{"formula": "Al2O3 (R-3c, 300 K)", "source": "lab-measured", "elastic constant C13 [GPa]": 111}